Measured properties

In the laboratory, ZnS (P63mc, wurtzite, 298 K) shows a band gap of 3.67 eV. In the laboratory, CuInSe2 (film, direct, polycrystalline film, 100 K) shows a band gap of 1.04 eV. According to lab measurements, HfO2 (film, direct, ultrathin 2D nanosheet, EELS) has a band gap of 6.0 eV. According to lab measurements, BiI3 (hexagonal layered, indirect) has a band gap of 1.67 eV. In the laboratory, Cu2ZnSnSe4 (film, Cu-poor Zn-rich selenised film, ZnSe present, quantum efficiency) shows a band gap of 1.04 eV. In the laboratory, CuAlSe2 (direct, A transition, phase-shift-difference spectroscopy, 110 K) shows a band gap of 2.65 eV. In the laboratory, Cu2ZnSnSe4 (film, 298 K) shows a band gap of 0.99 eV. According to lab measurements, HfS2 (P-3m1, C6, thermal gap, from data above 500 K) has a band gap of 2.1 eV. In the laboratory, In0.55Ga0.45As shows a band gap of 0.75 eV. In the laboratory, La2Ga0.33SbS5 (tetragonal) shows a band gap of 1.76 eV. In the laboratory, HgO shows a band gap of 1.9 eV. In the laboratory, AgGaSe2 (chalcopyrite, direct, 298 K) shows a band gap of 1.8 eV. In the laboratory, ZnGa2Se4 (approximate) shows a band gap of 2.7 eV. According to lab measurements, SiO2 (amorphous, film) has a band gap of 8.8 eV. According to lab measurements, Cs2AgBi0.925Tl0.075Br6 (indirect) has a band gap of 1.5 eV. In the laboratory, GaAs (extrapolated to 0 K from electrical measurements, conductivity and Hall effect) shows a band gap of 1.4 eV.